LuRh5 is a metal, with no band gap.

For HfRh, the band gap is zero.

URhGe has a band gap of 0 eV. It is a metal.

Take the band gap of RhSe3 to be 0.7 eV.